Measured properties

Researchers measured NiCuAl2 (AuCd type) and found that its unit cell is a = 2.8 Å, c = 4.42 Å.